Reported measurements

FeS2 was studied experimentally, and its volume thermal expansion coefficient equals 26.2 10⁻⁶/K. Cs0.975K0.025Cl (Fm-3m, powder, NaCl type, 773 to 843 K) was studied experimentally, and its volume thermal expansion coefficient equals 280 10⁻⁶/K. As measured, Na2B4O7(H2O)10 (borax, 85 to 290 K) is found to have a volume thermal expansion coefficient of 100 10⁻⁶/K. ZrO2 (P21/c, baddeleyite, 293 to 1273 K) was studied experimentally, and its volume thermal expansion coefficient equals 21.2 10⁻⁶/K. As measured, Ni (α, 293 K) is found to have a volume thermal expansion coefficient of 37.8 10⁻⁶/K. As measured, CaAl2Si2O8 (anorthite) is found to have a volume thermal expansion coefficient of 15 10⁻⁶/K. As measured, I (193 to 298 K) is found to have a volume thermal expansion coefficient of 220 10⁻⁶/K. MgO (300 K) was studied experimentally, and its volume thermal expansion coefficient equals 31.2 10⁻⁶/K. CaF2 was studied experimentally, and its volume thermal expansion coefficient equals 56.4 10⁻⁶/K. HfMo2O8 (P-31c, powder, trigonal (α), 298 to 973 K) was studied experimentally, and its volume thermal expansion coefficient equals 43.4 10⁻⁶/K. Mg3Al2Si3O12 (Ia-3d, pyrope garnet) was studied experimentally, and its volume thermal expansion coefficient equals 23.6 10⁻⁶/K. As measured, BiCl3 (78 to 194 K) is found to have a volume thermal expansion coefficient of 150 10⁻⁶/K. ZrScW2PO12 (Pbcn, orthorhombic, 303 to 873 K) was studied experimentally, and its volume thermal expansion coefficient equals -5.26 10⁻⁶/K. NH4Cl (solid, sample ii, 85 to 290 K) was studied experimentally, and its volume thermal expansion coefficient equals 189.3 10⁻⁶/K. Ga (273 to 302.85 K) was studied experimentally, and its volume thermal expansion coefficient equals 58 10⁻⁶/K. As measured, AgBr (Fm-3m, rock salt, 300 K) is found to have a volume thermal expansion coefficient of 105 10⁻⁶/K.